Researchers measured Dy3Ni7B2 (P63/mmc, 298 K) and found that its unit cell is c = 14.315 Å.
When Pr2(WO4)3 is measured, the unit cell is a = 7.781 Å, b = 11.653 Å, c = 11.573 Å.
Researchers measured TlSe (I4/mcm, TlSe type) and found that its unit cell is a = 8.04 Å, c = 7.01 Å.
When CoPt3 (Pm-3m, L1_2) is measured, the unit cell is a = 3.84 Å.